- Fe2CrAl (Pm-3m, powder, B2 type): Curie temperature (lab-measured) 376 K
- Ni0.401Pd0.599 (polycrystal, approximate, annealed, from thermal expansion): Curie temperature (lab-measured) 467 K
- BaFeO3: Curie temperature (lab-measured) 180 K
- Fe3GeTe2 (depends on Fe content): Curie temperature (lab-measured) 220 K
- Ho (from antiferromagnetic phase): Curie temperature (lab-measured) 20 K
- Fe2Cr0.98Mn0.02Al (Pm-3m, powder, B2 type): Curie temperature (lab-measured) 416 K
- CaCu3Fe2Re2O12 (Pn-3, A- and B-site-ordered quadruple perovskite): Curie temperature (lab-measured) 560 K
- EuO (undoped): Curie temperature (lab-measured) 69.5 K
- La0.7Ca0.3Mn0.98Sn0.02O3: Curie temperature (lab-measured) 176 K
- La0.83Sr0.17MnO3: Curie temperature (lab-measured) 265 K
- NpAsTe (P4/nmm, ZrSiS type): Curie temperature (lab-measured) 40 K
- Ga0.947Mn0.053As (film, MBE-grown thin layer, p-type, holes of order 1e20 cm-3): Curie temperature (lab-measured) 110 K
- EuS0.989Br0.011 (Fm-3m, rock-salt): Curie temperature (lab-measured) 47 K
- Sr2TiMnO6 (I4/m, double perovskite, approximate): Curie temperature (lab-measured) 40 K
- Li0.38Zn0.24Fe2.38O4: Curie temperature (lab-measured) 773 K
- ThCo4.8: Curie temperature (lab-measured) 410 K
- GdCo2: Curie temperature (lab-measured) 393 K
- Tm (P63/mmc, hcp): Curie temperature (lab-measured) 32 K
- TbCo2H2.4 (Fd-3m, powder, MgCu2 type): Curie temperature (lab-measured) 55 K
- Fe2O3 (γ, bulk): Curie temperature (lab-measured) 848 K
- EuO (film): Curie temperature (lab-measured) 69.5 K
- SrRuO3: Curie temperature (lab-measured) 161 K
- Fe3Si (approximate): Curie temperature (lab-measured) 800 K
- Fe0.8Co0.2Ti: Curie temperature (lab-measured) 10.5 K
- Er (transition from conical ferromagnetic to antiphase-domain modulated phase, not to paramagnet): Curie temperature (lab-measured) 19.5 K
- Co (Fm-3m, fcc, approximate value): Curie temperature (lab-measured) 1400 K
- Ni2MnGa0.80Fe0.20: Curie temperature (lab-measured) 392 K
- VAu4 (I4/m, Ni4Mo type, ordered): Curie temperature (lab-measured) 61 K
- CeCo10Fe2B6: Curie temperature (lab-measured) 85 K
- SnCo2O4 (Fd-3m, polycrystal, inverse spinel, from Néel fit to susceptibility): Curie temperature (lab-measured) 44 K
- Ba3FeU2O9: Curie temperature (lab-measured) 123 K
- Ni0.94W0.06 (polycrystal): Curie temperature (lab-measured) 250 K